Experimental results

Bi4Te3 (R-3m, pilsenite) was studied experimentally, and its density equals 8.45 g/cm³.
Na4SnSe4 (tetragonal, calculated from X-ray cell) was studied experimentally, and its density equals 3.61 g/cm³.
As measured, NaBr (cubic, 298 K) is found to have a density of 3.203 g/cm³.
As measured, Al2Si2O5(OH)4 (kaolinite, pigment, specific gravity) is found to have a density of 2.6 g/cm³.
Pd8As3 (P-3, stillwaterite, calculated from cell) was studied experimentally, and its density equals 10.88 g/cm³.
Ca(BrO3)2(H2O) was studied experimentally, and its density equals 3.33 g/cm³.
Sb2Te3 (R-3m, tetradymite structure, from X-ray cell) was studied experimentally, and its density equals 6.51 g/cm³.
ZnO (zincite, specific gravity) was studied experimentally, and its density equals 5.68 g/cm³.
Al2O3 (ceramic, α, transparent, 99.9% pure) was studied experimentally, and its density equals 3.98 g/cm³.
Gd3Ga5O12 (Ia-3d, garnet, from specific gravity) was studied experimentally, and its density equals 7.05 g/cm³.
As measured, Al(UO2)3(PO4)2(OH)3(H2O)5.5 (mundite, orthorhombic, calculated from X-ray cell) is found to have a density of 4.295 g/cm³.
ICl3 (233 K) was studied experimentally, and its density equals 3.203 g/cm³.